compound	unit cell (experimental)
NbSr2PrCu2O8 (TaBa2LaCu2O8 type, nominal oxygen content, slightly deficient, 298 K)	a = 3.89 Å, c = 11.68 Å
MnZn2Ta2O8 (monoclinic)	a = 19.29 Å
La0.8Li0.2MnO3 (ceramic, orthorhombic, nominal composition, sintered at 1450 C, then 600 C in O2)	a = 5.52 Å, b = 5.53 Å, c = 7.82 Å
LiPaF5 (I41/a, tetragonal)	a = 14.97 Å, c = 6.58 Å
BiBr3 (monoclinic)	a = 6.75 Å, b = 9.83 Å, c = 8.41 Å
Al (high-purity; printed as Å, old X-unit scale)	a = 4.05 Å
NiCrO3 (rhombohedral)	a = 4.92 Å, c = 13.5 Å
Ca3Be2Si3O10(OH)2 (aminoffite)	a = 9.87 Å, c = 9.93 Å
Al1.4Zr0.3Mg0.3W3O12 (ceramic, orthorhombic, 298 K)	a = 9.18 Å, b = 12.64 Å, c = 9.06 Å
CaSnO3 (E2_1 (perovskite type), listed as cubic)	a = 3.93 Å
SiO2 (polycrystal, quartz, natural mineral in ore)	c = 5.41 Å
NaSm3GeS7 (hexagonal)	a = 9.94 Å, c = 5.8 Å
LiBH4 (orthorhombic, 298 K)	a = 7.17 Å
VF2 (P42/mnm, rutile)	a = 4.8 Å, c = 3.24 Å
YTaO4 (M-fergusonite, I2)	b = 10.89 Å, c = 5.06 Å
Ni2PSn (Ni2PSn type)	b = 3.59 Å
U (β, tetragonal, phase stable above 668 C)	a = 10.76 Å, c = 5.66 Å
CdUO4 (R-3m, powder, α)	a = 3.86 Å, c = 17.46 Å
GaInS3 (hexagonal)	a = 3.88 Å, c = 17.46 Å
Al2O3 (R-3c, corundum, 100 K)	a = 4.76 Å, c = 12.98 Å
Pa (β, cI2, above 1170 °C)	a = 3.81 Å
ErBa2Cu3O7 (ceramic, orthorhombic YBa2Cu3O7 type)	a = 3.82 Å, b = 3.88 Å, c = 11.65 Å
HoCuSn (P63/mmc, CaIn2 type)	a = 4.5 Å, c = 7.23 Å
Ag2Ba2ZnO2Se2 (orthorhombic, 295 K)	a = 19.91 Å, b = 6.06 Å, c = 6.06 Å
CuZn3 (film, ε, hexagonal close-packed, ε-phase in cold-sprayed Cu-Zn-corundum coating, sprayed at 450 C)	c = 4.3 Å
NiO (cubic)	a = 4.18 Å
Ce0.3Co3Pu4.7 (I4/mcm, W5Si3 type, approximate composition, Ce-poor limit)	a = 10.72 Å, c = 5.35 Å
Pb5Sb4S11 (boulangerite)	a = 21.3 Å, b = 23.47 Å, c = 4.04 Å
NaB5O8(H2O)5 (sborgite, synthetic)	a = 11.1 Å, b = 16.35 Å, c = 13.59 Å
Yb2O3 (cubic)	a = 10.44 Å
Al2SiO4F2 (topaz)	a = 4.64 Å, b = 8.78 Å, c = 8.37 Å
AuNa2 (I4/mcm, CuAl2 type (C16))	a = 7.4 Å, c = 5.51 Å